Experimental results

Researchers measured Ti6Ni16Si7 (Fm-3m, G phase, Mg6Mn23 type) and found that its unit cell is a = 11.22 Å.
Researchers measured C (P63/mmc, graphite, α, hexagonal A9, 293 K) and found that its unit cell is a = 2.461 Å, c = 6.701 Å.
When YbCo2 (Fd-3m, MgCu2 type (C15)) is measured, the unit cell is a = 7.12 Å.
Researchers measured Mn3Si (bcc-type, more or less ordered) and found that its unit cell is a = 2.85 Å.